Bi2Te3 (rhombohedral, infrared conductivity) by measurement -> band gap 0.15 eV
RbI by measurement -> band gap 6.37 eV
AgBiS2 (reflectivity) by measurement -> band gap 0.9 eV
CeRu4P12 (filled skutterudite, electrical resistivity) by measurement -> band gap 0.09 eV
Mg2Si (Fm-3m, 0 K) by measurement -> band gap 0.78 eV
C (Fd-3m, diamond) by measurement -> band gap 5.54 eV
Bi2Ti2O7 (powder) by measurement -> band gap 2.9 eV
Cd3P2 (powder, large particles, bulk-like) by measurement -> band gap 0.5 eV
TiO2 (rutile, direct) by measurement -> band gap 3.02 eV
CoTiO3 by measurement -> band gap 2.28 eV
KTaO3 (Pm-3m, perovskite, cubic, first of two analyses, Faraday effect, 77 K) by measurement -> band gap 3.79 eV
TiO2 (P42/mnm, rutile, bulk, well-crystallized) by measurement -> band gap 3.02 eV
MoTe2 (semiconducting, indirect, bulk) by measurement -> band gap 0.83 eV
CuInSSe (film, chalcopyrite, spray-pyrolysed) by measurement -> band gap 1.2 eV
Sr3GeSb2Se8 (orthorhombic) by measurement -> band gap 0.75 eV
InP (cubic, 293 K) by measurement -> band gap 1.34 eV